By experiment, one obtains for Zn (polycrystal, pure, soft, cast, 296 K) a Young's modulus of 108 GPa.
By experiment, one obtains for Nb (wire) a Young's modulus of 103 GPa.
By experiment, one obtains for ErPdSb (polycrystal, half-Heusler, spark plasma sintered) a Young's modulus of 123 GPa.
Measurements on Ti (polycrystal) yield a Young's modulus of 128 GPa.